Values from experiment

Al0.493Ni0.507 (polycrystal, for Co, 1323 to 1623 K) by measurement -> activation energy of diffusion 80.6 kcal/mol
Ag (for Hg) by measurement -> activation energy of diffusion 38 kcal/mol
Gd (polycrystal, β, for Gd, 1549 to 1581 K) by measurement -> activation energy of diffusion 32.7 kcal/mol
Al (chemical diffusion, 0.015 at.% Be, for Be, 773 to 908 K) by measurement -> activation energy of diffusion 39 kcal/mol
Ca0.16Zr0.84O1.84 (Ca-stabilized, 16 mol% CaO, for Zr) by measurement -> activation energy of diffusion 109 kcal/mol
U (γ, chemical diffusion, solid solution range, for Sr, 1073 to 1273 K) by measurement -> activation energy of diffusion 47 kcal/mol
Fe (Im-3m, α, for C, 238 to 473 K) by measurement -> activation energy of diffusion 20.1 kcal/mol
Fe (Im-3m, α, ferromagnetic, for Ni, 873 to 953 K) by measurement -> activation energy of diffusion 58.7 kcal/mol
MgO (interdiffusion Cr2O3-MgO, extrinsic, migration energy, for Cr) by measurement -> activation energy of diffusion 67 kcal/mol
Mo (interdiffusion, for Nb, 2073 to 2438 K) by measurement -> activation energy of diffusion 138 kcal/mol
Bi2Te3 (C33, for Sb, 543 to 773 K) by measurement -> activation energy of diffusion 24 kcal/mol
Fe (Fm-3m, polycrystal, γ, for Co, 1411 to 1613 K) by measurement -> activation energy of diffusion 72.9 kcal/mol
In (single crystals and polycrystals, for In, 323 to 433 K) by measurement -> activation energy of diffusion 17.9 kcal/mol
Zr (polycrystal, β, second of two listed Arrhenius terms, for Mo, 1173 to 1908 K) by measurement -> activation energy of diffusion 68.55 kcal/mol
BeO (for Be) by measurement -> activation energy of diffusion 100 kcal/mol
Co0.9974Si0.0026 (for Co, 1465 to 1570 K) by measurement -> activation energy of diffusion 62.2 kcal/mol
W (for C) by measurement -> activation energy of diffusion 53.5 kcal/mol
Cu (bulk self-diffusion, for Cu) by measurement -> activation energy of diffusion 47.1 kcal/mol
Nb (for Nb, 1151 to 2668 K) by measurement -> activation energy of diffusion 96 kcal/mol
SiO2 (amorphous, fused silica, for He, 300 to 500 K) by measurement -> activation energy of diffusion 5.6 kcal/mol
Ag0.515Mg0.485 (Pm-3m, B2, for Ag, 773 to 973 K) by measurement -> activation energy of diffusion 39.5 kcal/mol
Ca0.8Na0.2Al1.8Si2.2O8 (plagioclase, coupled NaSi-CaAl interdiffusion, approximate composition An80, for NaSi-CaAl) by measurement -> activation energy of diffusion 123 kcal/mol
Zr (polycrystal, β, for Fe, 1173 to 1673 K) by measurement -> activation energy of diffusion 27 kcal/mol
Ti0.9Nb0.1 (for Nb, 1073 to 1523 K) by measurement -> activation energy of diffusion 36.1 kcal/mol